Reported measurements

According to lab measurements, Pb(Zr0.52Ti0.48)O3 (eps33, constant stress (free), along c) has a static permittivity of 730.